Measured properties

## SiO2 (quartz, adiabatic)
Measured results
elastic constant C44: 57.1 GPa

## MnO (manganosite, 298 K)
Measured results
elastic constant C44: 79 GPa

## NbN (film, epitaxial single-crystal film on MgO(001), from SAW dispersion inversion)
Measured results
elastic constant C44: 125 GPa

## Li (Im-3m, bcc, 298 K)
Measured results
elastic constant C44: 8.8 GPa